Experimental results

| formula | unit cell, experimental |
|---|---|
| SmRh3 (P63/mmc, CeNi3 type) | a = 5.251 Å |